Values from experiment

| compound | piezoelectric coefficient e31 [C/m²], measured |
|---|---|
| LiNbO3 | 0.328 |
| Bi0.48Na0.44K0.04Ba0.04TiO3 (film, thin film on substrate) | -2.2 |